Laboratory data

formula	density (measured) [g/cm³]
Sb2S3 (stibnite)	4.5
(NH4)2Sb4S7 (Pbca)	3.3
LiTaO3 (R3c)	7.5
Cu (copper, 298 K)	8.9
NbC (Fm-3m, NaCl type)	7.8
Al2SiO5 (sillimanite, printed as specific gravity)	3.2
Ca(UO2)6O4(OH)6(H2O)8 (Pna21, becquerelite, calculated from X-ray cell)	5.1
W (bcc, theoretical density)	19
TeO2 (Pbca, tellurite, calculated from unit cell)	5.8
Eu (Im-3m, bcc, 298 K)	5.3
Np (γ, 873 K)	18
PbAl3(AsO4)(SO4)(OH)6 (hidalgoite, calculated from unit cell)	4.3
Sm (R-3m, Sm type, rhombohedral, 298 K)	7.5
CuV2S4 (Fd-3m, spinel)	4.1
Hg3TeI4 (cubic, experimental; cell contents Hg2.48Te0.8I3.20)	7
SiC (moissanite)	3.2
CaWO4 (I41/a, scheelite, X-ray density, 298 K)	6.1
Be3Al2(SiO3)6 (P6/mcc, beryl)	2.8
Nb2AlC (ceramic)	6.4
MnO (298 K)	5.4
Ag3SbS3 (pyrargyrite, from specific gravity)	5.8
LiNO3	2.4
Se (α, blue, hexagonal, 293 K)	4.8
K2BaI4 (Eu-doped)	4.1
Gd3Al2Ga3O12 (Ia-3d, garnet, Ce-doped, 0.2-1 at%)	6.6
Hg4O3Cl2	7.9
C (Fd-3m, diamond, natural type IIa, 298 K)	3.5
SiO2 (high quartz)	2.5
CeO2 (cubic)	7.2
Mg1.82Fe0.18SiO4 (olivine, 298 K)	3.3
NaClO3 (given as specific gravity)	2.5
Cu2FeSnS4 (stannite)	4.4